Values from experiment

By experiment, one obtains for Cr (Im-3m, bcc, 293 K) a resistivity of 12 μΩ cm.
Measurements on Ni (Fm-3m, fcc, 300 K) yield a resistivity of 7.19 μΩ cm.
Measurements on TiC (cubic, 298 K) yield a resistivity of 60 μΩ cm.
Measurements on Cu0.9892Ni0.0108 (400 K) yield a resistivity of 3.62 μΩ cm.